Values from experiment

formula, source, unit cell
NiAl2O4, experimental, a = 8.03 Å
Na3B3O5(OH)2, experimental, "a = 8.923 Å, b = 7.152 Å, c = 9.548 Å"
"PuRe2 (P63/mmc, MgZn2 type)", experimental, "a = 5.396 Å, c = 8.729 Å"
Cu2Pb7(SO4)4(SiO4)2(OH)2 (wherryite), experimental, a = 20.82 Å